| compound | formation enthalpy [kcal/mol], lab-measured |
|---|---|
| LiF (298.15 K) | -147.45 |
| CsOH (298 K) | -100.2 |
| Na2SO3 (hexagonal) | -260.6 |
| Cu2O | -43.8 |
| Pt(OH)2 (298 K) | -84.1 |
| CaCl2 (298 K) | -187 |
| Mg3N2 (298.15 K) | -110.24 |
| Zn(OH)2 | -155.8 |
| UO2 | -269.7 |
| LiF (Fm-3m, rock-salt) | -146.3 |
| Cd(CNS)2 (298 K) | 12.43 |
| CoBr2 (298 K) | -55.5 |